## Mo (10 g load, mechanically polished)
Experimental results
Knoop hardness: 391 kgf/mm²